(Sr0.5Ca0.5)(Ga0.5Nb0.5)O3 (cubic) by measurement -> static permittivity 32
CdS (clamped, at 10 kHz, in the basal plane, 298 K) by measurement -> static permittivity 9.02
BiVO4 (ceramic, microwave frequency) by measurement -> static permittivity 68
SiO2 (amorphous, film, insulating oxide layer) by measurement -> static permittivity 3.94
KNbO3 (at 1-100 kHz) by measurement -> static permittivity 394
Ba3MnTa2O9 (ceramic, complex perovskite, at microwave frequency) by measurement -> static permittivity 27
NaBr by measurement -> static permittivity 6.1
Y3Al5O12 (YAG, at 20.2 GHz, 289 K) by measurement -> static permittivity 10.6